As measured, Rh2O3 (298 K) is found to have a heat capacity of 104 J/(mol K). Tl (mean over 0-100 C, 273 to 373 K) was studied experimentally, and its heat capacity equals 27 J/(mol K). As measured, Na (bcc, 298 K) is found to have a heat capacity of 28 J/(mol K). NH4Cl (solid, 298 K) was studied experimentally, and its heat capacity equals 86 J/(mol K). Sb (mean over 0 to 100 C, 273 to 373 K) was studied experimentally, and its heat capacity equals 25 J/(mol K). CdF2 (Fm-3m, fluorite, 295 K) was studied experimentally, and its heat capacity equals 67 J/(mol K). As measured, LiI (from polynomial fit to data, 298.15 K) is found to have a heat capacity of 50 J/(mol K). As measured, Fe (Im-3m, bcc) is found to have a heat capacity of 25 J/(mol K). ZnSb (mean over 17-100 C, 290 to 373 K) was studied experimentally, and its heat capacity equals 52 J/(mol K). Lu was studied experimentally, and its heat capacity equals 29 J/(mol K). Li2Se (298.15 K) was studied experimentally, and its heat capacity equals 71 J/(mol K). As measured, Ir (298.15 K) is found to have a heat capacity of 25 J/(mol K).